Values from experiment

SrMgF4 (Cmcm, for Sr-F) | measured | bond length 2.413 Å
Ce2(OH)4SO4(H2O)2 (powder, shortest rare earth-hydroxyl oxygen distance, for Ce-O) | measured | bond length 2.38 Å
K2Mo8O16 (Mo(2)-O(4), distorted clusters, for Mo-O) | measured | bond length 2.15 Å
Y2SiO5 (C2/c, Ce-doped, mean of six-coordinate Y2 site, for Y-O, 298 K) | measured | bond length 2.2795 Å
CsNiCl3 (P63/mmc, for Ni-Cl) | measured | bond length 2.43 Å
LaH2 (CaF2 type, for La-H) | measured | bond length 2.451 Å
Na2O (Fm-3m, fluorite type, for Na-O) | measured | bond length 2.41 Å
KCr(SO4)2(H2O)12 (alum, water H2O(2), second H, for O-H) | measured | bond length 0.95 Å
Au (solid, listed as at melting point, for Au-Au) | measured | bond length 2.88 Å
PaBr4 (I41/amd, ThCl4 type, shorter of two Pa-Br distances, for Pa-Br) | measured | bond length 2.83 Å
Mn (γ, for Mn-Mn) | measured | bond length 2.587 Å
Ca5(CrO4)3OH (P63/m, for Cr-O) | measured | bond length 1.66 Å
LiAlSi2O6 (C2, α-spodumene, mean, M1 site, for Al-O) | measured | bond length 1.919 Å
NaMnP (P4/nmm, Cu2Sb type, for Na-P) | measured | bond length 2.96 Å
NH4Br (rock-salt, distance between ammonium and halide ion centres, for NH4-Br) | measured | bond length 3.45 Å
LaBO3 (P21/m, high-temperature monoclinic, shortest, La-O(1), for La-O) | measured | bond length 2.44 Å